Measured properties

In the laboratory, Gd2C3 shows a density of 8.024 g/cm³.
According to lab measurements, NbN (cubic) has a density of 8.43 g/cm³.
In the laboratory, EuCl3 (hexagonal, 298 K) shows a density of 4.414 g/cm³.
According to lab measurements, Bi (288 to 293 K) has a density of 9.82 g/cm³.